Values from experiment

| composition | zone-centre LO phonon [cm⁻¹], measured |
|---|---|
| GaN (P63mc, film, wurtzite, A1, n-type, may be plasmon-coupled, 298 K) | 735 |
| CdSe (F-43m, zincblende, 300 K) | 209 |
| ZnS (cubic, 298 K) | 350 |
| CdS0.77Se0.23 (E1, upper of two modes, in the basal plane) | 302 |
| In0.36Ga0.64N (P63mc, film, wurtzite, A1, main component of two-peak fit, grown at 910 C) | 688 |
| CdS (wurtzite, E1, in the basal plane) | 301 |
| InAs (4.2 K) | 243 |
| ZnS (polar optical phonon) | 357 |